Measured properties

formula	melting point (experimental) [°C]
K4P2O7	1090
AgBr (bromargyrite)	430
Ga2Tb	1380
PbTe (altaite)	917
PCl5	157
LiLuF4	800
Ga	31
S (γ)	106.8
Na2In2GeS6 (monoclinic, incongruent)	755
Ca5(PO4)3F (P63/m, fluorapatite, approximate)	1650
MoF6 (body-centered cubic)	17.4
Cs2V5F17 (incongruent)	1008
Co3V	1400
Se (grey, hexagonal)	220.5
Y2O3 (bcc)	2439
Os	3056
Na4Th(WO4)4 (incongruent, peritectic decomposition)	885
Pb6Bi2Se9 (α, heyrovskyite type, incongruent)	994
S2Br2	-40
Mo (cubic)	2617
RbTaOCl4	675
Mo3Si (incongruent)	2025
N2O4 (solid)	-11.3
Mn(NO3)2(H2O)3	34.81